Values from experiment

Task: give the experimental result for KNbO3 (trap-limited, Fe-doped).
Answer: hole mobility 0.006 cm²/(V s)